UAgCu4
Bandgap: 0 eV

copper(I) oxide (Cu2O)
Bandgap: 2.1 eV